By experiment, one obtains for Si (isothermal, zero pressure) a bulk modulus of 98 GPa.

Measurements on Si (isothermal) yield a bulk modulus of 98 GPa.